Laboratory data

By experiment, one obtains for SiO2 (coesite, 673 K) a volume thermal expansion coefficient of 11 10⁻⁶/K.
By experiment, one obtains for CaI2 (mean over range, 293 to 423 K) a volume thermal expansion coefficient of 91 10⁻⁶/K.
By experiment, one obtains for Al (fcc, solid near melting point) a volume thermal expansion coefficient of 99 10⁻⁶/K.
By experiment, one obtains for ZrW2O8 (cubic, from lattice parameter, 202 K) a volume thermal expansion coefficient of -28.71 10⁻⁶/K.
Measurements on W (three times linear coefficient, 293 K) yield a volume thermal expansion coefficient of 13.32 10⁻⁶/K.
Measurements on Sb (rhombohedral, from measured linear coefficients, 273 to 833 K) yield a volume thermal expansion coefficient of 28.4 10⁻⁶/K.
Measurements on CaCl2(H2O)6 (85 to 290 K) yield a volume thermal expansion coefficient of 119.1 10⁻⁶/K.
Measurements on Be (three times linear coefficient) yield a volume thermal expansion coefficient of 36 10⁻⁶/K.
Measurements on Ge (powder) yield a volume thermal expansion coefficient of 18 10⁻⁶/K.
By experiment, one obtains for NaCl (89 to 194 K) a volume thermal expansion coefficient of 93 10⁻⁶/K.
By experiment, one obtains for NaAlSi3O8 (high albite) a volume thermal expansion coefficient of 27 10⁻⁶/K.
Measurements on GeO2 (P42/mnm, rutile) yield a volume thermal expansion coefficient of 20.27 10⁻⁶/K.